Measured properties

Q: What Curie-Weiss temperature has been measured for PrPdSb (P63/mmc, CaIn2 type)?
A: -2 K.

Q: What Curie-Weiss temperature has been measured for Tb (P63/mmc, α, close-packed hexagonal, Curie-Weiss fit above 240 K, along a)?
A: 239 K.

Q: What Curie-Weiss temperature has been measured for Pb0.684Eu0.316Te (Curie-Weiss fit with diamagnetic host term)?
A: -4.6 K.

Q: What Curie-Weiss temperature has been measured for GdAlO3 (orthorhombic perovskite)?
A: -4.6 K.

Task: give the experimental result for PrMg (Pm-3m, cubic).
Answer: Curie-Weiss temperature -10 K

Q: What Curie-Weiss temperature has been measured for FeF2 (P42/mnm, rutile)?
A: -82 K.

Task: give the experimental result for UGe2 (high-temperature Curie-Weiss fit).
Answer: Curie-Weiss temperature 34 K

Task: give the experimental result for MnSe (cubic).
Answer: Curie-Weiss temperature -361 K

Q: What Curie-Weiss temperature has been measured for K2ReCl6?
A: -90 K.

Q: What Curie-Weiss temperature has been measured for Gd (α, in the basal plane)?
A: 317 K.

Task: give the experimental result for TbFe4Al8 (I4/mmm, ThMn12 type).
Answer: Curie-Weiss temperature -105 K

Q: What Curie-Weiss temperature has been measured for GdIr4B4 (P42/n, NdCo4B4 type)?
A: 35 K.

Task: give the experimental result for Fe0.05NbSe2 (powder, 2H).
Answer: Curie-Weiss temperature -7 K

Task: give the experimental result for Ti8Mn3Ru18B8.
Answer: Curie-Weiss temperature -300 K

Q: What Curie-Weiss temperature has been measured for NaMnF4 (powder)?
A: -19 K.

Task: give the experimental result for PuPd2Sn.
Answer: Curie-Weiss temperature -30 K

Q: What Curie-Weiss temperature has been measured for MnGa6?
A: 420 K.

Task: give the experimental result for Rh2MnSn (Fm-3m, L2_1 Heusler).
Answer: Curie-Weiss temperature 412 K

Q: What Curie-Weiss temperature has been measured for Fe2O3 (α, rhombohedral)?
A: -2000 K.

Task: give the experimental result for Sr2IrO4 (temperature-independent susceptibility subtracted).
Answer: Curie-Weiss temperature 236 K

Task: give the experimental result for Eu2SiO4.
Answer: Curie-Weiss temperature 10 K

Q: What Curie-Weiss temperature has been measured for NaFe3(SO4)2(OH)6 (jarosite)?
A: -825 K.

Q: What Curie-Weiss temperature has been measured for TbNi2B2C (powder)?
A: 0 K.

Task: give the experimental result for HoMnO3 (hexagonal, rare-earth sublattice, Curie-Weiss fit below the Mn Néel temperature TN1).
Answer: Curie-Weiss temperature -8 K